Reported measurements

- CdS (film, 4.6e+11 carriers per cm³, cubic, n-type, polycrystalline 150 nm film, annealed at 300 C, Hall, 298 K): electron mobility (lab-measured) 405.6 cm²/(V s)
- SiC (P63mc, 4H, 298 K): electron mobility (lab-measured) 1200 cm²/(V s)
- ScN (film, 8.3e+20 carriers per cm³, n-type, single-crystalline layer, Hall): electron mobility (lab-measured) 28 cm²/(V s)
- GaAs (film, 3.6e+17 carriers per cm³, n-type, Si-doped epitaxial layer, 293 K): electron mobility (lab-measured) 3520 cm²/(V s)
- ZnO (film, undoped Zn-polar layer on c-plane sapphire, approximate value, Hall, 298 K): electron mobility (lab-measured) 100 cm²/(V s)
- ZnO (P63mc, film, wurtzite, Al-doped, sputtered from 1 wt% Al2O3 target in Ar/O2, vacuum annealed at 450 C, highest value, Hall): electron mobility (lab-measured) 49 cm²/(V s)
- GaP (F-43m, cubic ZnS, heavy-mass electrons, 300 K): electron mobility (lab-measured) 120 cm²/(V s)
- SnO2 (bulk, approximate value): electron mobility (lab-measured) 250 cm²/(V s)
- CdS (hexagonal, 300 K): electron mobility (lab-measured) 340 cm²/(V s)
- Ga2O3 (C2/m, film, 9.5e+17 carriers per cm³, β, Si-doped, LPCVD homoepitaxial on (001)): electron mobility (lab-measured) 42 cm²/(V s)
- InAs (boat grown, est. impurities 2e16 cm-3, 77 K): electron mobility (lab-measured) 67000 cm²/(V s)
- GaAs (4.7e+17 carriers per cm³, n-type, Te-doped, Hall, 77 K): electron mobility (lab-measured) 2529 cm²/(V s)
- GaAs (1.6e+16 carriers per cm³, n-type, neutron transmutation doped, closely compensated, annealed 830 C, Hall, 298 K): electron mobility (lab-measured) 1251 cm²/(V s)
- GaAs (film, 3.2e+15 carriers per cm³, n-type epitaxial layer, 3 kG, Hall, 300 K): electron mobility (lab-measured) 6100 cm²/(V s)
- InN (film, highest value, UHV ECR-assisted reactive magnetron sputtered film, 298 K): electron mobility (lab-measured) 3000 cm²/(V s)
- ZnO (film, 2.5e+17 carriers per cm³, n-type, N-doped, 3e20 N per cm3, Hall): electron mobility (lab-measured) 8 cm²/(V s)
- GaAs (intrinsic, 300 K): electron mobility (lab-measured) 8500 cm²/(V s)
- ZnO (P63mc, wurtzite, n-type, undoped, Hall, 298 K): electron mobility (lab-measured) 180 cm²/(V s)
- ZnSe (F-43m, zincblende, high-purity, 300 K): electron mobility (lab-measured) 600 cm²/(V s)
- GaN (film, 2e+17 carriers per cm³, Si-doped n-type, MOVPE on sapphire, Hall, 298 K): electron mobility (lab-measured) 400 cm²/(V s)
- InN (P63mc, wurtzite, 300 K): electron mobility (lab-measured) 1100 cm²/(V s)
- Bi2Te3 (1e+18 carriers per cm³, n-type, doped by off-stoichiometry, in the basal plane, Hall, 77 K): electron mobility (lab-measured) 18000 cm²/(V s)
- SnO2 (film, 1.2e+20 carriers per cm³, Sb-doped, CVD): electron mobility (lab-measured) 23 cm²/(V s)
- CdIn2S4 (Fd-3m, spinel, n-type, rough guide value, 298 K): electron mobility (lab-measured) 56 cm²/(V s)
- Ga0.472In0.528As (film, nominally undoped, n-type, epitaxial on InP, Hall, 77 K): electron mobility (lab-measured) 43000 cm²/(V s)
- AlSb (F-43m, zincblende, carrier density below 1e15 cm-3, 300 K): electron mobility (lab-measured) 200 cm²/(V s)
- MgO (Fm-3m, NaCl structure, 1673 K): electron mobility (lab-measured) 13 cm²/(V s)
- SiC (P63mc, 1e+16 carriers per cm³, 4H, carriers is donor doping density, along c): electron mobility (lab-measured) 800 cm²/(V s)
- CdS (film, 3.7e+19 carriers per cm³, Cl-doped, H2-annealed 300 C 10 min, Hall, 298 K): electron mobility (lab-measured) 5.4 cm²/(V s)
- In2O3 (film, possibly H-doped, ALD at 140 C, highest value): electron mobility (lab-measured) 111 cm²/(V s)
- InN (F-43m, film, 2.1e+19 carriers per cm³, zincblende, optical mobility from plasmon broadening, using calculated effective mass): electron mobility (lab-measured) 835 cm²/(V s)
- GaSb (film, 2e+15 carriers per cm³, Te-doped, n-type, approximate, 300 K): electron mobility (lab-measured) 3000 cm²/(V s)